Experimental results

| composition | melting point [°C], measured |
|---|---|
| SbCl5 | 2 |
| LaF3 (P-3c1, Ce-doped, 10 mol%) | 1490 |